Values from experiment

composition	unit cell (experimental)
Dy2Fe11Al6 (R-3m, Th2Zn17 type)	a = 8.64 Å, c = 12.57 Å
Ca8La2(PO4)6O2 (apatite)	a = 9.45 Å, c = 6.92 Å
TiO2 (TiO2 II, high-pressure phase made at 40 kbar, 450 C)	b = 5.5 Å, c = 4.94 Å
Ni2SiO4 (Fd-3m, spinel, high-pressure phase)	a = 8.02 Å